{"formula": "ZrB2 (along c, 298 K)", "source": "experimental", "thermal conductivity [W/(m K)]": 98}